Reported measurements

In the laboratory, TiC (Fm-3m, NaCl structure, from elastic constants) shows a bulk modulus of 242 GPa.
In the laboratory, Kr (solid, 110 K) shows a bulk modulus of 1.6 GPa.